Values from experiment

- Cu5FeS4 (Pbca, bornite): density (experimental) 5.1 g/cm³
- Ba3Pb5 (Cmcm, Pu3Pd5 type): density (experimental) 8.4 g/cm³
- YAlO3 (orthorhombic perovskite, Nd-doped laser crystal): density (experimental) 5.3 g/cm³
- CuFe2O4 (tetragonal spinel): density (experimental) 5.4 g/cm³
- MnS (β, red, cubic): density (experimental) 3.3 g/cm³
- ZnS (CVD, 298 K): density (experimental) 4.1 g/cm³
- Ca3(VO4)2 (R3c, II, trigonal): density (experimental) 3.2 g/cm³
- Ni3(CO3)(OH)4(H2O)4 (298 K): density (experimental) 2.6 g/cm³
- LuI3 (BiI3 type, doped with 2% Ce): density (experimental) 5.7 g/cm³
- SiC (β, whisker): density (experimental) 3.2 g/cm³
- CaSO4 (specific gravity relative to water): density (experimental) 3 g/cm³
- CoBr2 (hexagonal, 298 K): density (experimental) 4.9 g/cm³
- NaAl3(PO4)2(OH)4 (brazilianite, printed as specific gravity): density (experimental) 2.9 g/cm³
- BaCrO4 (powder, pigment): density (experimental) 4.5 g/cm³
- Y2Tb2(Si2O7)S3 (tetragonal, calculated from X-ray cell): density (experimental) 5.4 g/cm³
- Se (amorphous, vitreous, 298 K): density (experimental) 4.3 g/cm³
- MgCO3: density (experimental) 3.1 g/cm³
- Pb3O4 (minium): density (experimental) 8.9 g/cm³
- SiO2 (silica sand): density (experimental) 2.6 g/cm³
- AlP (F-43m, sphalerite): density (experimental) 2.4 g/cm³
- Pd2Si: density (experimental) 9.6 g/cm³
- KAl3Si3O10(OH)2 (muscovite, from specific gravity): density (experimental) 2.8 g/cm³
- NbN (Fm-3m, cubic B1): density (experimental) 8.3 g/cm³
- SmOBr: density (experimental) 6.6 g/cm³